Values from experiment

| composition | Vickers hardness [kgf/mm²], measured |
|---|---|
| NiAs2 (rammelsbergite) | 712 |
| ZrC (microhardness, load-dependent, approximate guide value) | 2600 |
| Al2O3 (ceramic, representative value for bearing-grade ceramic) | 1650 |
| MnO2 (pyrolusite, natural mineral, average perpendicular to fibers) | 76 |